[experimental] LiNbO3 (along [100]): longitudinal speed of sound = 6.57 km/s
[experimental] Ir (cubic, 0 K): longitudinal speed of sound = 5.416 km/s
[experimental] CdS (hexagonal, along [100], 293 K): longitudinal speed of sound = 4.181 km/s
[experimental] LiF (Fm-3m, rock salt, adiabatic, Hill average from single-crystal constants, 298 K): longitudinal speed of sound = 7.154 km/s
[experimental] C (Fd-3m, diamond, along [-1 4 4], 298 K): longitudinal speed of sound = 17.53 km/s
[experimental] Be (polycrystal, sintered): longitudinal speed of sound = 13.2 km/s
[experimental] PbMoO4 (Hill average from single-crystal elastic constants, 298 K): longitudinal speed of sound = 3.885 km/s
[experimental] SiO2 (amorphous, fused quartz): longitudinal speed of sound = 5.95 km/s
[experimental] HgTe (along [111], 290 K): longitudinal speed of sound = 2.96 km/s
[experimental] (HfO2)0.9(Y2O3)0.1 (Fm-3m, fluorite, Hill average from single-crystal constants, 298 K): longitudinal speed of sound = 5.681 km/s
[experimental] Y3Al5O12 (garnet, zero-pressure intercept of fit to high-pressure data, 298 K): longitudinal speed of sound = 8.52 km/s
[experimental] Th (cubic, along [100], 298 K): longitudinal speed of sound = 2.54 km/s
[experimental] Zr0.92Y0.16O2.08 (Fm-3m, fluorite, Hill average of single-crystal elastic constants, 273 K): longitudinal speed of sound = 7.132 km/s
[experimental] CdS (piezoelectrically active mode, 300 K): longitudinal speed of sound = 4.5 km/s
[experimental] Mn2SiO4 (isotropic average, from elastic constants, 500 K): longitudinal speed of sound = 6.89 km/s
[experimental] GaSb (F-43m, zincblende, along [001], 300 K): longitudinal speed of sound = 3.9681 km/s
[experimental] KAlSi3O8 (K-feldspar, isotropic average, natural mineral): longitudinal speed of sound = 5.88 km/s
[experimental] AlN (ceramic, average over several tests): longitudinal speed of sound = 10.79 km/s
[experimental] ZnSe (cubic, along [100], 300 K): longitudinal speed of sound = 4.12 km/s
[experimental] RbCl (Fm-3m, rock salt, Hill average of single-crystal elastic constants, 300 K): longitudinal speed of sound = 3.07 km/s
[experimental] Al (isotropic material): longitudinal speed of sound = 6.4 km/s
[experimental] NaF (Fm-3m, polycrystal, NaCl structure, derived from elastic constants and density, VRH average): longitudinal speed of sound = 5.663 km/s
[experimental] Mg1.7Fe0.3SiO4 (Pnma, olivine): longitudinal speed of sound = 8.216 km/s
[experimental] Mg1.76Fe0.24SiO4 (olivine): longitudinal speed of sound = 8.31 km/s